Values from experiment

[experimental] K2S2 (298 K): formation enthalpy = -432.2 kJ/mol
[experimental] Mn2O3 (298 K): formation enthalpy = -971 kJ/mol
[experimental] Sb2S3 (298 K): formation enthalpy = -141.8 kJ/mol
[experimental] MnO2 (pyrolusite, 298 K): formation enthalpy = -520.03 kJ/mol
[experimental] K2SnCl6 (298 K): formation enthalpy = -1477 kJ/mol
[experimental] Al2SiO5 (kyanite, 298.15 K): formation enthalpy = -2581.1 kJ/mol
[experimental] CdSe (α, 298 K): formation enthalpy = -136 kJ/mol
[experimental] KO3 (298 K): formation enthalpy = -260.2 kJ/mol
[experimental] KTcO4 (298 K): formation enthalpy = -1035.1 kJ/mol
[experimental] CsF (Fm-3m, NaCl type, 298 K): formation enthalpy = -565.3 kJ/mol
[experimental] HfO2: formation enthalpy = -1145.5 kJ/mol
[experimental] Mg2TiO4 (298 K): formation enthalpy = -2164 kJ/mol
[experimental] KIO4 (298 K): formation enthalpy = -460.7 kJ/mol
[experimental] Mo5Si3 (298 K): formation enthalpy = -285 kJ/mol
[experimental] Ag4P2O7: formation enthalpy = -1896.3 kJ/mol
[experimental] SrS2O6(H2O)4 (hexagonal): formation enthalpy = -2911 kJ/mol
[experimental] W2O5: formation enthalpy = -1419.2 kJ/mol
[experimental] Na2Se (298 K): formation enthalpy = -341 kJ/mol
[experimental] Ag2O2 (298 K): formation enthalpy = -24.7 kJ/mol
[experimental] (Co(NH3)6)(NO3)3 (298.15 K): formation enthalpy = -1282 kJ/mol
[experimental] NiS (nonstoichiometric compound, 298 K): formation enthalpy = -92.88 kJ/mol
[experimental] ThOCl2 (orthorhombic, 298 K): formation enthalpy = -1237.2 kJ/mol
[experimental] FeSi (298 K): formation enthalpy = -80.6 kJ/mol
[experimental] NaAlO2 (Pna21, 298 K): formation enthalpy = -1133 kJ/mol
[experimental] NaAlSi2O6 (298 K): formation enthalpy = -3029.4 kJ/mol
[experimental] UO2(NO3)2(H2O)6 (298 K): formation enthalpy = -3197.8 kJ/mol
[experimental] LiBO2: formation enthalpy = -1017.9 kJ/mol
[experimental] ScPO4(H2O)2 (298 K): formation enthalpy = -2421 kJ/mol
[experimental] Ag2S: formation enthalpy = -32.6 kJ/mol
[experimental] Co(NH3)6Br2: formation enthalpy = -932 kJ/mol
[experimental] ZnCl2: formation enthalpy = -420 kJ/mol
[experimental] MnCO3 (natural, 298 K): formation enthalpy = -894.1 kJ/mol